[experimental] PuF6 (Pnma, orthorhombic): melting point = 52 °C
[experimental] PtZr: melting point = 2104 °C
[experimental] N2H6I2(H2O)2: melting point = 65 °C
[experimental] SiSCl2: melting point = 75 °C
[experimental] HfB2 (approximate): melting point = 3380 °C
[experimental] CaWO4 (I41/a, scheelite): melting point = 1555 °C
[experimental] TiN: melting point = 3000 °C
[experimental] POF3: melting point = -39 °C
[experimental] S (monoclinic, approximate, freezing on cooling at 1 bar): melting point = 120 °C
[experimental] CsSnPS4 (monoclinic, congruent): melting point = 536 °C
[experimental] Mn2Sb (tetragonal): melting point = 950 °C
[experimental] Gd: melting point = 1340 °C